Values from experiment

As measured, Zn is found to have a melting point of 423 °C.
Ca (γ (bcc)) was studied experimentally, and its melting point equals 850 °C.
As measured, SrGa2S4 (orthorhombic, approximate) is found to have a melting point of 1200 °C.
As measured, SO2Cl2 is found to have a melting point of -51 °C.
As measured, (Ge(H2PO2)2)3GeBr2 is found to have a melting point of 129 °C.
As measured, LaGe2 is found to have a melting point of 1380 °C.
As measured, H2O (ice, in equilibrium with air-saturated water) is found to have a melting point of 0 °C.
As measured, Ir (Fm-3m, fcc) is found to have a melting point of 2457 °C.
As measured, Ba(OH)2(H2O)8 (loses water at same temperature) is found to have a melting point of 78 °C.
NH4Sn2Cl5 was studied experimentally, and its melting point equals 188 °C.
XeF3Sb2F11 was studied experimentally, and its melting point equals 82 °C.
As measured, CaSn3 is found to have a melting point of 623 °C.
As measured, Pt0.909Rh0.091 is found to have a melting point of 1840 °C.
CaCr2O4 was studied experimentally, and its melting point equals 2170 °C.
As measured, Ba3Yb2F12 (incongruent) is found to have a melting point of 995 °C.
Sn (body-centered tetragonal) was studied experimentally, and its melting point equals 232 °C.